By experiment, one obtains for ZnO (direct) a band gap of 3.28 eV. By experiment, one obtains for Zn2Mo3O8 a band gap of 1.9 eV. Measurements on GaTe (from n = 1, 2 exciton lines, exciton absorption series, 77 K) yield a band gap of 1.8 eV. By experiment, one obtains for ZnSe (bulk) a band gap of 2.8 eV. Measurements on K0.66Sn4.82Bi11.18Se22 (monoclinic, approximate) yield a band gap of 0.12 eV. Measurements on MgWO4 (P2/c, wolframite, direct, optical absorption) yield a band gap of 4.06 eV. By experiment, one obtains for Sr2Nb2O7 (layered perovskite) a band gap of 4.0 eV. By experiment, one obtains for CuInS2 (film, 1e+16 carriers per cm³, sulfurized Cu-rich precursor) a band gap of 1.52 eV. Measurements on GaAs (p-doped) yield a band gap of 1.4 eV. By experiment, one obtains for NaSn0.5Fe0.5S2 (powder, trigonal) a band gap of 1.5 eV. By experiment, one obtains for Te (direct, from exponential fit to pressure dependence, laser emission) a band gap of 0.33 eV. By experiment, one obtains for Lu2O3 (film, 300 K) a band gap of 5.4 eV. Measurements on GaAs (low temperature (cryostat, 10 to 85 K), epitaxial side of AlAs/GaAs superlattice substrate, photoluminescence) yield a band gap of 1.52 eV. Measurements on Si3N4 (amorphous, photoelectron spectroscopy) yield a band gap of 4.8 eV. By experiment, one obtains for CdGeAs2 (I-42d, chalcopyrite, 298 K) a band gap of 0.57 eV. Measurements on GaAs (direct, high-resistivity, exciton-corrected, optical absorption, 290 K) yield a band gap of 1.43 eV.